Measured properties

## NaCu2(SO4)2(OH)(H2O) (at 589 nm, natrochalcite, middle principal value)
Measured results
refractive index: 1.7